{"formula": "Pb (along [111], 293 K)", "source": "measured", "longitudinal speed of sound [km/s]": 2.32}
{"formula": "BaSO4 (Pnma, barite)", "source": "measured", "longitudinal speed of sound [km/s]": 4.29}